Reported measurements

SiC (P63mc, 6H, doping-dependent, in the basal plane, 298 K) | measured | breakdown field 1.7 MV/cm
SiO2 (amorphous, film, CVD from SiH4 + O2 at 450 C, contains hydrogen) | measured | breakdown field 8 MV/cm
LiF (d.c., 298 K) | measured | breakdown field 3.05 MV/cm
SiO2 (amorphous, film, thermal oxide grown on n-type 3C-SiC, 298 K) | measured | breakdown field 6 MV/cm
Ba0.3Sr0.7Zr0.18Ti0.82O3 (film, without dead-layer) | measured | breakdown field 5.4 MV/cm
SiO2 (amorphous, film, thermally grown oxide) | measured | breakdown field 10 MV/cm
NaCl (at 1060 nm, optical breakdown, 1.06 um laser, 10 ns pulse) | measured | breakdown field 2 MV/cm
KBr (rms optical field, 30 ps laser pulses, bulk) | measured | breakdown field 5.33 MV/cm